Values from experiment

Q: What cohesive energy has been measured for Zr (298 K)?
A: 146 kcal/mol.

Q: What cohesive energy has been measured for Pb (enthalpy of atomisation at 298 K, 298 K)?
A: 46.62 kcal/mol.

Task: give the experimental result for Mn (298 K).
Answer: cohesive energy 67.7 kcal/mol

Q: What cohesive energy has been measured for Cu (Fm-3m, A1, heat of sublimation at 298 K, 298 K)?
A: 80.5 kcal/mol.

Q: What cohesive energy has been measured for Sb (tabulated as atomization energy of the element)?
A: 63.2 kcal/mol.

Q: What cohesive energy has been measured for Cu (enthalpy of atomization at 298 K, 298 K)?
A: 80.7 kcal/mol.

Q: What cohesive energy has been measured for Ge (heat of atomization at 300 K or melting point, whichever lower)?
A: 90 kcal/mol.

Task: give the experimental result for Zr (sublimation enthalpy at 25 C, 298 K).
Answer: cohesive energy 146.2 kcal/mol

Q: What cohesive energy has been measured for Cu (sublimation enthalpy at 298 K, 298 K)?
A: 81.1 kcal/mol.

Q: What cohesive energy has been measured for MgS (six-coordinate structure)?
A: 185 kcal/mol.

Task: give the experimental result for Dy (enthalpy of atomization at 300 K, 300 K).
Answer: cohesive energy 67 kcal/mol

Task: give the experimental result for Cd (heat of sublimation).
Answer: cohesive energy 25.8 kcal/mol

Task: give the experimental result for Si (Fd-3m, diamond, atomization energy).
Answer: cohesive energy 108.9 kcal/mol

Q: What cohesive energy has been measured for C (diamond, approximate)?
A: 170 kcal/mol.

Task: give the experimental result for Th (enthalpy of atomization at 298.15 K, 298 K).
Answer: cohesive energy 136.6 kcal/mol

Task: give the experimental result for K.
Answer: cohesive energy 19.9 kcal/mol

Q: What cohesive energy has been measured for Ba (atomisation enthalpy at 300 K, 300 K)?
A: 42 kcal/mol.

Q: What cohesive energy has been measured for Cu (enthalpy of atomisation at 298 K, 298 K)?
A: 81.52 kcal/mol.

Q: What cohesive energy has been measured for Pd (heat of sublimation to free atoms, 298 K)?
A: 93 kcal/mol.

Q: What cohesive energy has been measured for K (heat of sublimation)?
A: 22 kcal/mol.

Task: give the experimental result for GaN.
Answer: cohesive energy 206 kcal/mol

Q: What cohesive energy has been measured for Cu (heat of sublimation at room temperature, 298 K)?
A: 81 kcal/mol.

Q: What cohesive energy has been measured for In (enthalpy of atomization at 300 K, 300 K)?
A: 57 kcal/mol.

Task: give the experimental result for Cs (0 K).
Answer: cohesive energy 18.8 kcal/mol